Experimental results

compound & method & thermal conductivity [W/(m K)] \\
\hline
BeO (1373 K) & experiment & 18 \\